Reported measurements

composition	defect level below the conduction band (measured) [meV]
Ge (donor, for O)	40
Al0.25Ga0.75As (film, apparent thermal emission activation energy, Se-doped MOVPE layer, for EL2)	950
SiC (6H, k1, k2 sites, thermal activation energy, tentative assignment, for carbon vacancy, 150 to 320 K)	525
CdTe (film, donor, activated lattice site, for In, 1.6 K)	15
GaP (donor, P site, for S)	104
Si (donor, shallowest reported, for P, 300 K)	45
SnO2 (donor, second ionization of double donor, donor density 3.5e15 cm-3, for O vacancy)	150
GaN (P63mc, wurtzite, donor, activation energy, approximate, for Si)	20
ZnO (shallow donor, crystal heated in Zn vapor and quenched, for Zn interstitial, Hall)	51
Si (donor, ground state A1, for Sb)	43
Si (acceptor, for Pt)	230
In2O3 (donor, activation energy, for O vacancy)	10